{"formula": "Mg1.826Fe0.162SiO4 (olivine, 298 K)", "source": "experimental", "elastic constant C55 [GPa]": 77.9}